Values from experiment

Ti (polycrystal, β, for Pu, 1173 to 1400 K) | experimental | activation energy of diffusion 64.1 kJ/mol
K (polycrystal, for K, 221 to 335 K) | experimental | activation energy of diffusion 39.19 kJ/mol
Pb (polycrystal, for Co, 383 to 573 K) | experimental | activation energy of diffusion 46.4 kJ/mol
Fe (α, paramagnetic range, for Fe) | experimental | activation energy of diffusion 239 kJ/mol
Cu (lattice self-diffusion, 0.87 Tm to Tm, for Cu) | experimental | activation energy of diffusion 196.78 kJ/mol
Ag0.4285Mg0.5715 (polycrystal, for Ag, 773 to 873 K) | experimental | activation energy of diffusion 120.2 kJ/mol
SiO2 (amorphous, water diffusion, 355 Torr water vapour, for H2O) | experimental | activation energy of diffusion 81 kJ/mol
Be (P63/mmc, hcp, for Be, 923 to 1473 K) | experimental | activation energy of diffusion 160.8 kJ/mol
Fe (α, paramagnetic range, extrapolated to zero Zn concentration, for Zn, 1068 to 1169 K) | experimental | activation energy of diffusion 262.6 kJ/mol
Ag (for Ag) | experimental | activation energy of diffusion 184.4 kJ/mol
NiSb (polycrystal, γ, for Sb, 1150 to 1373 K) | experimental | activation energy of diffusion 278 kJ/mol
Fe (α, chemical diffusion, 4.5-7.1 at% Si, for Si, 1368 to 1623 K) | experimental | activation energy of diffusion 201.1 kJ/mol
Zr (P63/mmc, α (hcp), for T) | experimental | activation energy of diffusion 37.9 kJ/mol
Fe (γ, for H, 1184 to 1667 K) | experimental | activation energy of diffusion 50.02 kJ/mol
MoSi2 (I4/mmm, C11b, for Mo, in the basal plane) | experimental | activation energy of diffusion 468 kJ/mol
MgO (Cr-doped, extrinsic, corrected by subtracting background impurity contribution; equals complex motion minus association energy, for Cr) | experimental | activation energy of diffusion 82 kJ/mol